| composition | density [g/cm³], measured |
|---|---|
| TiP (hexagonal) | 4.08 |
| Pd3Pb2Te2 (Pmmn, pašavaite, directly measured, synthetic) | 9.9 |
| NaF (Fm-3m, NaCl structure, X-ray density, 298 K) | 2.809 |
| Bi | 9.84 |
| Ti0.596Nb0.404 | 6.189 |
| Si (293 K) | 2.3283 |
| LaGa0.68Sn0.31Sb2 (LaSn0.75Sb2 type, orthorhombic, X-ray density) | 6.957 |
| SeBr4 | 4.029 |
| Zn (initial density of shock-wave samples) | 7.138 |
| Na2SO4(H2O)10 (printed as relative density) | 1.464 |
| CaSO4 (anhydrite, specific gravity of pigment) | 2.93 |
| Bi6Pb4S9Se4 (P2/m, weibullite) | 7.145 |